Measured properties

[measured] Ge (cubic, 0 K): longitudinal speed of sound = 5.295 km/s
[measured] ZnSe: longitudinal speed of sound = 4.58 km/s
[measured] CsBr (along [100], 298 K): longitudinal speed of sound = 2.636 km/s
[measured] SrTiO3 (cubic, along [100], 298 K): longitudinal speed of sound = 7.876 km/s
[measured] ZrSiO4 (zircon (metamict), metamict, radiation-damaged; Hill average, 298 K): longitudinal speed of sound = 7.667 km/s
[measured] Na (along [110], 298 K): longitudinal speed of sound = 3.31 km/s
[measured] Al (commercial purity 1100-O, annealed): longitudinal speed of sound = 6.35 km/s
[measured] CaF2 (fluorite, isotropic polycrystal average): longitudinal speed of sound = 6.68 km/s